{"formula": "Eu2BaCu0.5Zn0.5O5 (ceramic, microwave frequency (GHz))", "source": "experimental", "static permittivity": 17.9}
{"formula": "Bi2Te3 (free-carrier (Drude) part separated, in the basal plane, 298 K)", "source": "experimental", "static permittivity": 360}
{"formula": "ZnTe (F-43m, zincblende)", "source": "experimental", "static permittivity": 10.1}
{"formula": "LiNbO3 (unclamped, congruent, 0.625 mol% ZrO2, along a, 298 K)", "source": "experimental", "static permittivity": 82}
{"formula": "GaAs (cubic, at 1 MHz, 298 K)", "source": "experimental", "static permittivity": 12.9}
{"formula": "CaCO3 (aragonite, at about 100 MHz, along c)", "source": "experimental", "static permittivity": 6.55}
{"formula": "Pb(Zn0.3067Nb0.6133Ti0.08)O3 (rhombohedral perovskite, constant stress, poled along measurement direction, along [111])", "source": "experimental", "static permittivity": 2150}
{"formula": "(SrTiO3)0.3(CaMg0.3333Nb0.6667O3)0.7 (ceramic, at 6.8 GHz)", "source": "experimental", "static permittivity": 46}
{"formula": "BaTiO3 (film, polycrystalline sputtered film)", "source": "experimental", "static permittivity": 330}
{"formula": "TlBr (Pm-3m, B2, at 0.5 to 1 MHz)", "source": "experimental", "static permittivity": 30}
{"formula": "(NH4)2SO4 (along a, 298 K)", "source": "experimental", "static permittivity": 10}
{"formula": "SiO2 (quartz, at 1 kHz, in the basal plane, 293 K)", "source": "experimental", "static permittivity": 4.5}